- TbMnO3 (orthorhombic): bulk modulus (experimental) 188 GPa
- Zr2Al3C4 (ceramic): bulk modulus (experimental) 195 GPa
- Na0.55WO3 (tetragonal perovskite, singly tilted): bulk modulus (experimental) 105 GPa
- LiF: bulk modulus (experimental) 66.8 GPa
- SiO2 (cristobalite, 300 K): bulk modulus (experimental) 16 GPa
- LaCO3F (bastnäsite, third-order Birch-Murnaghan fit to 11.3 GPa, 298 K): bulk modulus (experimental) 105 GPa
- NaAlSi2O6 (jadeite, K' = 4.4, 300 K): bulk modulus (experimental) 134 GPa
- Ta: bulk modulus (experimental) 193 GPa
- Be (polycrystal, hcp): bulk modulus (experimental) 125.6 GPa
- TiO2 (P42/mnm, rutile, K' fixed at 7): bulk modulus (experimental) 216 GPa
- InN: bulk modulus (experimental) 144 GPa
- CaO (powder, lime, isothermal): bulk modulus (experimental) 111 GPa